Experimental results

Measurements on CdHo2S4 (Fd-3m, spinel) yield a density of 5.35 g/cm³.
Measurements on NiAs2 (Pnnm, marcasite, 298 K) yield a density of 7.088 g/cm³.
By experiment, one obtains for Ni (Fm-3m, ccp, 293 K) a density of 8.908 g/cm³.
Measurements on LiNdP4O12 (C2/c, monoclinic) yield a density of 3.43 g/cm³.